Values from experiment

As measured, W2C (50 g load, 293 K) is found to have a microindentation hardness of 1990 kgf/mm². As measured, AgGaTe2 (10 and 20 g loads) is found to have a microindentation hardness of 135 kgf/mm².